Laboratory data

By experiment, one obtains for LiAlSiO4 (β-eucryptite, 293 to 1273 K) a linear thermal expansion coefficient of -6.4 10⁻⁶/K.